Experimental results

Q: What spin-orbit splitting of the valence band has been measured for AlAs (F-43m, zincblende)?
A: 0.28 eV.

Q: What spin-orbit splitting of the valence band has been measured for HgTe (approximate)?
A: 1.05 eV.

Task: give the experimental result for InAs (F-43m, zincblende, 295 K).
Answer: spin-orbit splitting of the valence band 0.371 eV

Task: give the experimental result for HgTe (F-43m, zincblende).
Answer: spin-orbit splitting of the valence band 0.93 eV

Q: What spin-orbit splitting of the valence band has been measured for GaP0.8As0.2 (polycrystal, 1e+17 carriers per cm³, 300 K)?
A: 0.16 eV.

Task: give the experimental result for GaAs (F-43m, zinc blende).
Answer: spin-orbit splitting of the valence band 0.341 eV

Q: What spin-orbit splitting of the valence band has been measured for CdTe?
A: 0.91 eV.

Task: give the experimental result for AlSb (F-43m).
Answer: spin-orbit splitting of the valence band 0.67 eV

Task: give the experimental result for CuGaSe2 (I-42d, chalcopyrite, from measured transition energies via quasicubic model, 300 K).
Answer: spin-orbit splitting of the valence band 0.23 eV

Task: give the experimental result for GaSb (F-43m, zincblende).
Answer: spin-orbit splitting of the valence band 0.76 eV

Q: What spin-orbit splitting of the valence band has been measured for CuCl (film, separation of the n=1 lines of the sharp and diffuse exciton series; size only, 4.2 K)?
A: 0.069 eV.

Task: give the experimental result for HgTe (bulk, between Γ8v and Γ7v, approximate).
Answer: spin-orbit splitting of the valence band 1.08 eV

Q: What spin-orbit splitting of the valence band has been measured for ZnSiP2 (300 K)?
A: 0.07 eV.

Task: give the experimental result for AlAs (300 K).
Answer: spin-orbit splitting of the valence band 0.29 eV

Task: give the experimental result for GaAs (cubic, 4.2 K).
Answer: spin-orbit splitting of the valence band 0.341 eV

Task: give the experimental result for CdSe (P63mc, wurtzite, approximate, split-off band to upper two valence bands, 1.8 K).
Answer: spin-orbit splitting of the valence band 0.4327 eV

Q: What spin-orbit splitting of the valence band has been measured for KCl?
A: 0.15 eV.

Task: give the experimental result for InAs (p-type, from Kane-theory analysis).
Answer: spin-orbit splitting of the valence band 0.43 eV

Task: give the experimental result for ZnSe (295 K).
Answer: spin-orbit splitting of the valence band 0.42 eV

Task: give the experimental result for InAs (300 K).
Answer: spin-orbit splitting of the valence band 0.41 eV

Q: What spin-orbit splitting of the valence band has been measured for GaAs (approximate value, at k = 0)?
A: 0.35 eV.

Task: give the experimental result for RbBr.
Answer: spin-orbit splitting of the valence band 0.47 eV

Q: What spin-orbit splitting of the valence band has been measured for GaP (zinc blende)?
A: 0.1 eV.